{"formula": "Be", "source": "measured", "cohesive energy [kJ/mol]": 321.3}